Experimental results

## TbNiSn (Pnma, TiNiSi type)
Experimental results
magnetic order: antiferromagnetic

## CeCu2In (Fm-3m, L2_1 Heusler)
Experimental results
magnetic order: antiferromagnetic